composition	static permittivity (experimental)
LiNbO3 (R3c, unclamped, congruent composition, along c)	30
TeO2 (paratellurite, constant stress, in the basal plane)	22.9
S (80-85 field alternations per second)	4.03
ZnSe (low frequency, unclamped)	9.1
La2Be2O5 (along c)	22.6
Ba0.76Bi0.12Na0.12TiO3 (ceramic, at 1 kHz, 298 K)	1405
NH4H2PO4 (tetragonal, point group -42m, unclamped, along c)	15
LiNbO3 (doped with 0.2 wt% Fe, along c)	30
Sb2Se3 (along c)	133
EuSe (at 23 GHz, annealed, few percent voids, 293 K)	12.1
SiO2 (quartz)	4.65
I2 (at 50 kHz to 50 MHz, along b)	3